Measured properties

| compound | density [g/cm³], experimental |
|---|---|
| KMgCl3(H2O)6 (carnallite, from specific gravity) | 1.6 |
| CsMnCrF6 (cubic) | 4.08 |
| Se (grey, trigonal) | 4.82 |
| Cs2SnS14 (monoclinic, calculated from X-ray cell) | 2.92 |
| ZnO (300 K) | 5.63 |
| Mg3AlBN4 (rhombohedral, directly measured density) | 2.53 |
| Sn (bc tetragonal) | 7.3 |
| CuCl2 (C2/m) | 3.386 |
| Cu (oxygen-free 99.9%, annealed) | 8.91 |
| KHS | 1.68 |
| BaGeO3 (hexagonal) | 4.73 |
| TlClO4 (orthorhombic) | 4.8 |
| CaSiO2.5(OH)(H2O)0.5 (Fdd2, suolunite, X-ray density) | 2.707 |
| SbCl3 (orthorhombic, 298 K) | 3.14 |
| CaMoO4 (powellite, specific gravity of mineral) | 4.23 |
| Ca(IO3)2 (P21/c, lautarite, measured specific gravity) | 4.5 |
| Tl2WO4 (hexagonal) | 7.854 |
| HgS (cinnabar) | 8 |
| HfC (ceramic, 298 K) | 12.7 |
| CsCuZnS2 (tetragonal, X-ray density) | 4.78 |
| Pu (β, high-temperature phase, true measurement temperature unclear) | 17.65 |
| Yb (phase stable above 789 C) | 6.54 |
| CuCl2CuB2O4(H2O)4 (P4/n, bandylite) | 2.8 |
| V2S5 (288 to 298 K) | 3 |
| BaCd0.5U0.5O3 (perovskite, from unit-cell volume) | 7.447 |
| Al (conductor-grade aluminium wire) | 2.7 |
| Al3(PO4)(OH)6(H2O)6 (evansite, natural, white, 0.87 wt% Fe2O3) | 1.874 |
| Sm (293 K) | 7.48 |
| P (violet (Hittorf)) | 2.36 |
| HfSi2 (theoretical (fully dense)) | 7.98 |
| U2Ni2Si7 (Cmmm, powder, X-ray density) | 8.01 |
| Mn2GeS4 (orthorhombic, experimental) | 3.56 |